Measured properties

Researchers measured V3Si (Pm-3n, A15, approximate, from lattice term of Cv, calorimetric) and found that its Debye temperature is 500 K. When C (Fd-3m, diamond, average over temperature range, calorimetric) is measured, the Debye temperature is 1860 K. When Cs (low-temperature limit, calorimetric) is measured, the Debye temperature is 40 K. Researchers measured NaCl (elastic, 10 K) and found that its Debye temperature is 320 K. When I (fitted to heat capacity curve, calorimetric) is measured, the Debye temperature is 106 K. Researchers measured La (α, at 0 K, elastic) and found that its Debye temperature is 154 K. Researchers measured Ti2AlN (211 MAX phase, calorimetric) and found that its Debye temperature is 761 K. Researchers measured MoO3 (calorimetric) and found that its Debye temperature is 340 K. Researchers measured Sb2Se3 (80 K) and found that its Debye temperature is 240 K. Researchers measured Rb8Sn44 (type-I clathrate, diffraction) and found that its Debye temperature is 152 K. When Bi2Te3 (R-3m, maximum-melting composition, slightly Bi-rich, calorimetric, 0 K) is measured, the Debye temperature is 156 K. When SiO2 (quartz, from room-temperature elastic data, elastic, 298 K) is measured, the Debye temperature is 567 K. When Ir (from liquid-helium-range heat capacity, calorimetric) is measured, the Debye temperature is 420 K. When Ni (mostly from very low temperature heat capacity, calorimetric) is measured, the Debye temperature is 450 K. Researchers measured CaMnO3 (ceramic, orthorhombic distorted perovskite, from T^3 term, 3-10 K, calorimetric) and found that its Debye temperature is 490 K. Researchers measured Ag (fitted to heat capacity near half the Dulong-Petit value, calorimetric) and found that its Debye temperature is 215 K. Researchers measured Mn (cubic (complex), from specific heat between θ/2 and θ, calorimetric) and found that its Debye temperature is 410 K. When AlSb (F-43m, sphalerite, from Cv at this temperature, calorimetric, 273.2 K) is measured, the Debye temperature is 370 K. When GaAs (low-temperature limit) is measured, the Debye temperature is 344 K. When Mo (isotope 96Mo, reprocessed to remove carbon, calorimetric) is measured, the Debye temperature is 449 K. Researchers measured CdF2 (Fm-3m, fluorite, Hill average of single-crystal constants, elastic, 295 K) and found that its Debye temperature is 323 K. Researchers measured C (Fd-3m, diamond, from specific heat at T near half the Debye temperature, calorimetric) and found that its Debye temperature is 2050 K. When Gd (fit where heat capacity is half the Dulong-Petit value, calorimetric) is measured, the Debye temperature is 152 K. Researchers measured Na (representative value) and found that its Debye temperature is 159 K.